IrF6 (193Ir 73 keV line, against 193Os/Os source, for Ir, 4.2 K) by measurement -> isomer shift 0.89 mm/s
Eu0.8Gd0.2FeO3 (against alpha-Fe, for Fe, 298 K) by measurement -> isomer shift 0.31 mm/s
SnF2 (powder, relative to CaSnO3 at room temperature, for Sn, 298 K) by measurement -> isomer shift 3.42 mm/s
Fe6.2Mg0.8Si8O22(OH)2 (amphibole, relative to Fe; octahedral Fe2+, area fraction 0.31, for Fe, 298 K) by measurement -> isomer shift 1.07 mm/s
Dy(Fe0.7Co0.05Al0.25)2 (Fd-3m, C15 Laves, relative to Fe metal at 300 K, average, for Fe, 4.2 K) by measurement -> isomer shift 0.125 mm/s
Na2TeO4 (against 125I/Cu, for Te, 80 K) by measurement -> isomer shift -0.95 mm/s
GdMn2 (relative to 155EuPd, for Gd, 4.2 K) by measurement -> isomer shift 0.107 mm/s
Fe9(PO4)O8 (Fe(1) octahedral Fe(II), relative to α-iron, fit models I and II, for Fe, 292 K) by measurement -> isomer shift 1.15 mm/s
FeBr2 (relative to Fe metal, for Fe, 78 K) by measurement -> isomer shift 1.34 mm/s
ZnTe (against 125I/Cu, for Te, 80 K) by measurement -> isomer shift 0 mm/s
Fe0.95O (wüstite, centre shift vs Fe, octahedral Fe2+, 43% component, model-dependent fit, for Fe, 298 K) by measurement -> isomer shift 1 mm/s
EuCl2 (against Eu3+ in samarium oxide, Eu-151 21.6 keV, for Eu) by measurement -> isomer shift -14.1 mm/s
Co3(Fe(CN)6)2 (low-spin Fe(III) site, relative to iron metal at room temperature, for Fe, 77 K) by measurement -> isomer shift -0.08 mm/s
Cs2RuBr5(NO) (relative to Ru metal, for Ru, 4.2 K) by measurement -> isomer shift -0.47 mm/s
Si (vs alpha-Fe; dilute Fe impurity, substitutional, charge -1 (assigned), for Fe, 298 K) by measurement -> isomer shift -0.4 mm/s
Ru(NH3)5(N2)Br2 (relative to Ru metal, for Ru, 4.2 K) by measurement -> isomer shift -0.8 mm/s